Measurements on SrO (approximate) yield a melting point of 2900 K.
By experiment, one obtains for CaSiO3 (pseudo-wollastonite (α)) a melting point of 1821 K.